Reported measurements

## Mg (standard enthalpy of atomization, not 0 K)
Measured results
cohesive energy: 147 kJ/mol

## Ce (atomisation enthalpy at 298.15 K, 298 K)
Measured results
cohesive energy: 423 kJ/mol

## Bi (enthalpy of atomization of the standard state, 298 K)
Measured results
cohesive energy: 207 kJ/mol

## Y (sublimation enthalpy)
Measured results
cohesive energy: 422 kJ/mol